Laboratory data

According to lab measurements, Al2O3 (ceramic, 99.5% purity) has a breakdown field of 0.24 MV/cm.

In the laboratory, SiC (P63mc, 6H, along c, 298 K) shows a breakdown field of 3 MV/cm.

According to lab measurements, Al2O3 (film) has a breakdown field of 10 MV/cm.

According to lab measurements, InP (maximum reported value, 300 K) has a breakdown field of 0.5 MV/cm.